Values from experiment

Experiment gives Re a resistivity of 19.2 μΩ cm.
Experiment gives Cd (along a, 298 K) a resistivity of 6.54 μΩ cm.
Experiment gives Al0.0232Cu0.9768 (273 K) a resistivity of 4.46 μΩ cm.
Experiment gives Ag (pure sample, 273 K) a resistivity of 1.5 μΩ cm.
Experiment gives Cr23C6 a resistivity of 127 μΩ cm.
Experiments find that VC has a resistivity of 150 μΩ cm.
Experiments find that Cr (298 K) has a resistivity of 14.1 μΩ cm.
Experiment gives LiSn (electrical conductivity, 323 K) a resistivity of 30.1 μΩ cm.
Experiment gives LaB6 (Pm-3m, CaB6 type) a resistivity of 15 μΩ cm.
Experiments find that TiN (293 K) has a resistivity of 11.5 μΩ cm.
Experiment gives Cr (273 K) a resistivity of 12.24 μΩ cm.
Experiments find that Pt0.8511Ni0.1489 (polycrystal, annealed) has a resistivity of 23.6 μΩ cm.
Experiment gives Ti (α, high purity, 293 K) a resistivity of 42 μΩ cm.
Experiments find that Co (printed as conductivity, 273 K) has a resistivity of 6.25 μΩ cm.
Experiment gives Na (ideally pure element, intrinsic part, 200 K) a resistivity of 2.88 μΩ cm.
Experiment gives Zn (hexagonal, in the basal plane, 273 K) a resistivity of 5.39 μΩ cm.
Experiments find that Zr (298 K) has a resistivity of 43 μΩ cm.
Experiments find that Al (Fm-3m, fcc, electrical conductivity, 300 K) has a resistivity of 2.74 μΩ cm.
Experiment gives Ti (defect contribution subtracted, 298 K) a resistivity of 43.1 μΩ cm.
Experiments find that Th (600 K) has a resistivity of 38.7 μΩ cm.
Experiment gives Ni0.78Fe0.22 (approximate composition, typical value) a resistivity of 15 μΩ cm.
Experiments find that Ni78Si8B14 (amorphous, metallic glass, 298 K) has a resistivity of 98 μΩ cm.
Experiment gives TiN0.79 (300 K) a resistivity of 85 μΩ cm.
Experiment gives TiSi2 (orthorhombic, TiSi2 type, along b, 298 K) a resistivity of 10 μΩ cm.
Experiments find that Ta2Si (tetragonal) has a resistivity of 124 μΩ cm.
Experiments find that Pd (electrical conductivity, 873 K) has a resistivity of 30.4 μΩ cm.
Experiment gives Hg (rhombohedral, along c, 227.65 K) a resistivity of 17.8 μΩ cm.
Experiments find that NaCo2O4 (approximate, in the basal plane, 300 K) has a resistivity of 200 μΩ cm.
Experiment gives Pr5Si3 (293 K) a resistivity of 220 μΩ cm.
Experiment gives Al (given as electrical conductivity, 298 K) a resistivity of 2.74 μΩ cm.
Experiments find that Ni (293 K) has a resistivity of 6.9 μΩ cm.
Experiment gives TiSi (bulk material, depends strongly on preparation) a resistivity of 39.3 μΩ cm.